Ce (printed as specific gravity) | lab-measured | density 6.8 g/cm³
SiO2 (Fd-3m, high (β) cristobalite, high-temperature polymorph) | lab-measured | density 2.22 g/cm³
Zr (673 K) | lab-measured | density 6.43 g/cm³
H2O (ice I, smoothed from several diffraction experiments, 273 K) | lab-measured | density 0.9164 g/cm³
CaMg(PO4)F (C2/c, isokite, measured specific gravity) | lab-measured | density 3.29 g/cm³
PtBr3 | lab-measured | density 6.504 g/cm³
Zn3(PO4)2(H2O)4 | lab-measured | density 3.08 g/cm³
Mg2Si (cubic, 298 K) | lab-measured | density 1.94 g/cm³
Mn2P | lab-measured | density 6.32 g/cm³
CaMoO4 (powellite, Ho-doped) | lab-measured | density 4.34 g/cm³
HoFeO3 (Pnma, X-ray density) | lab-measured | density 7.956 g/cm³
Pt (Fm-3m, fcc, 700 K) | lab-measured | density 21.205 g/cm³
Si3N4 (ceramic, hot-pressed, dense, small MgO addition) | lab-measured | density 3.19 g/cm³
UO3 (η) | lab-measured | density 8.85 g/cm³
Pb (solid at melting point, 600 K) | lab-measured | density 11.01 g/cm³
Hf (P63/mmc, hcp, calculated, consistent with lattice constants) | lab-measured | density 13.36 g/cm³
KOCN (293 K) | lab-measured | density 2.056 g/cm³
BaFeSi4O10 (P4/ncc, gillespite, calculated from cell) | lab-measured | density 3.404 g/cm³
FeSiO3 (orthoferrosilite, orthorhombic) | lab-measured | density 3.88 g/cm³
Mn (A6, 293 K) | lab-measured | density 7.21 g/cm³
Ca2Mg(CO3)2B2(OH)8(H2O)4 (carboborite) | lab-measured | density 2.12 g/cm³
K2MnO4 (Pnma, 296 K) | lab-measured | density 2.8 g/cm³
Mg2SiO4 (forsterite (olivine), 298 K) | lab-measured | density 3.221 g/cm³
Ag0.9Pd0.1 | lab-measured | density 10.6 g/cm³